Experimental results

composition & method & microindentation hardness [kgf/mm²] \\
\hline
Al2O3 (R-3c, ceramic, corundum) & experiment & 2800 \\
VN (50 g load, 293 K) & experiment & 1520 \\
CrN0.99 (Fm-3m, B1, 50 g load) & experiment & 1080 \\
TiSi2 (100 g load) & experiment & 870 \\
Mn2B & experiment & 1800 \\
Ta3B4 (50 g load) & experiment & 3350 \\
TaN (load 90 g) & experiment & 2420 \\
Cu9Fe9S16 (P-42m, mooihoekite) & experiment & 261 \\
YbB12 (UB12 type, 30 g load) & experiment & 3300 \\
NiB2 (load 50 g) & experiment & 2580 \\
TaN (ε, hexagonal B35) & experiment & 1100 \\
Sn (film, electrodeposited, fine-grained) & experiment & 10 \\
CoB2 (load 50 g) & experiment & 2580 \\
Ta3B2 (50 g load) & experiment & 2770 \\
Al0.99914Si0.00086 (polycrystal, solid-solution grain in air-cooled alloy, composition from hardness calibration curve, 298 K) & experiment & 21 \\
AgCl (cerargyrite) & experiment & 14 \\